Laboratory data

In the laboratory, Pt0.892Rh0.108 (composition converted from wt%, 293 to 1473 K) shows a linear thermal expansion coefficient of 11.3 10⁻⁶/K. According to lab measurements, Nd2Zr2O7 (1073 K) has a linear thermal expansion coefficient of 9.5 10⁻⁶/K. In the laboratory, CaCO3 (at 273 or 293 K, in the basal plane) shows a linear thermal expansion coefficient of -5.8 10⁻⁶/K. In the laboratory, ZrW2O8 (cubic, ultrafine material, average across the structural transition, 293 to 873 K) shows a linear thermal expansion coefficient of -6.82 10⁻⁶/K. According to lab measurements, KI (473 K) has a linear thermal expansion coefficient of 46.7 10⁻⁶/K. According to lab measurements, CaO (Fm-3m, NaCl type, mean coefficient on heating, labelled alpha-1000) has a linear thermal expansion coefficient of 13.6 10⁻⁶/K. According to lab measurements, La0.7Sr0.3Co0.2Fe0.8O3 (oxygen-nonstoichiometric (3-delta), 303 to 1273 K) has a linear thermal expansion coefficient of 16 10⁻⁶/K. According to lab measurements, LaFe10.944Mn0.456Al1.6 (Fm-3c, polycrystal, NaZn13 type, 50 to 175 K) has a linear thermal expansion coefficient of -11.38 10⁻⁶/K. According to lab measurements, Os (in the basal plane, 423 K) has a linear thermal expansion coefficient of 4.3 10⁻⁶/K. According to lab measurements, MgFeTaO5 (pseudobrookite, Cmcm setting, along c, 293 to 793 K) has a linear thermal expansion coefficient of 12.1 10⁻⁶/K. According to lab measurements, Nb (1873 K) has a linear thermal expansion coefficient of 10.73 10⁻⁶/K. In the laboratory, Yb (α, 298 K) shows a linear thermal expansion coefficient of 25 10⁻⁶/K. In the laboratory, Ba (Im-3m, BCC, 298 K) shows a linear thermal expansion coefficient of 20.6 10⁻⁶/K. According to lab measurements, Fe (873 K) has a linear thermal expansion coefficient of 17.03 10⁻⁶/K. In the laboratory, C (diamond, 300 K) shows a linear thermal expansion coefficient of 0.87 10⁻⁶/K. According to lab measurements, Fe2B (I4/mcm, CuAl2 type, 473 to 873 K) has a linear thermal expansion coefficient of 7.65 10⁻⁶/K. In the laboratory, SiC (α, 293 K) shows a linear thermal expansion coefficient of 3.3 10⁻⁶/K. In the laboratory, Ni3Si (1043 to 1343 K) shows a linear thermal expansion coefficient of 14.85 10⁻⁶/K. In the laboratory, Pt0.9Ir0.1 (293 K) shows a linear thermal expansion coefficient of 8.7 10⁻⁶/K. According to lab measurements, Co (573 to 1133 K) has a linear thermal expansion coefficient of 17.9 10⁻⁶/K. In the laboratory, BN (ceramic, hexagonal, hot-pressed, perpendicular to pressing direction, 1273 K) shows a linear thermal expansion coefficient of 0.77 10⁻⁶/K. In the laboratory, Fe (Im-3m, α, bcc, 273 to 773 K) shows a linear thermal expansion coefficient of 14.4 10⁻⁶/K. According to lab measurements, Nd (10 K) has a linear thermal expansion coefficient of 3.2 10⁻⁶/K. In the laboratory, LaCoO3 (in air, oxygen-deficient (O3-delta), 1073 to 1273 K) shows a linear thermal expansion coefficient of 21.9 10⁻⁶/K. In the laboratory, LaCo0.7Fe0.1Ni0.2O3 (oxygen-nonstoichiometric (3-δ), may include chemical expansion, 298 to 1100 K) shows a linear thermal expansion coefficient of 18.6 10⁻⁶/K. According to lab measurements, In2O3 (cubic, along a, 298 to 1273 K) has a linear thermal expansion coefficient of 8.66 10⁻⁶/K. In the laboratory, MgO (1250 K) shows a linear thermal expansion coefficient of 15.6 10⁻⁶/K. In the laboratory, Pu (γ, mean of three axes, 483 to 583 K) shows a linear thermal expansion coefficient of 35 10⁻⁶/K. In the laboratory, Cr3C2 (Pnma, orthorhombic D5_10 type, 423 to 1253 K) shows a linear thermal expansion coefficient of 10.9 10⁻⁶/K. According to lab measurements, Cr2O3 (R-3c, corundum type, mean coefficient on heating, labelled alpha-1000; bulk linear, not along one axis) has a linear thermal expansion coefficient of 7.2 10⁻⁶/K. In the laboratory, Be (along a, 100 K) shows a linear thermal expansion coefficient of 1.6 10⁻⁶/K. According to lab measurements, KN3 (tetragonal, along a, 298 K) has a linear thermal expansion coefficient of 45.2 10⁻⁶/K.